Measured properties

YBa2Cu4O8 (Cmmm, 124, maximum Tc) by measurement -> superconducting temperature 81 K
Cd (film, highest value, enhanced by optimised thin-film deposition) by measurement -> superconducting temperature 0.91 K
Nb3Sn0.61Al0.39 (Pm-3n, Cr3Si type) by measurement -> superconducting temperature 14.1 K
IrNb3 (Pm-3n, A15) by measurement -> superconducting temperature 1.9 K